Researchers measured TiO2 (film, at 600 nm, ALD) and found that its refractive index is 2.3. Researchers measured CeO2 (film, evaporated film) and found that its refractive index is 2.3. Researchers measured FeOOH (at 589 nm, goethite (α), greatest principal value) and found that its refractive index is 2.4. When Mg3Si2O5(OH)4 (at 589 nm, chrysotile, greatest principal value) is measured, the refractive index is 1.55. Researchers measured CsBr (long-wavelength electronic limit n_inf, extrapolated) and found that its refractive index is 1.669. When NaAl3(PO4)2(OH)4 (P21/c, at 589 nm, brazilianite, Palermo sample, least principal value) is measured, the refractive index is 1.602. When CaY2(CO3)4(H2O)4 (at 589 nm, least principal value) is measured, the refractive index is 1.584. When MgSiO3 (at 589 nm, enstatite (orthopyroxene), pure end member, least principal value) is measured, the refractive index is 1.65. Researchers measured Mn3Al2(SiO4)3 (Ia-3d, at 589 nm, spessartite garnet, natural gem) and found that its refractive index is 1.81. When Ge2Sb2Te5 (film, at 650 nm, hexagonal) is measured, the refractive index is 3.9. When Tl2Zn(SO4)2(H2O)6 (at 486 nm, monoclinic, middle principal value) is measured, the refractive index is 1.6204. Researchers measured PbSO4 (Pnma, at 656.3 nm, anglesite, middle principal value, 293 K) and found that its refractive index is 1.8761.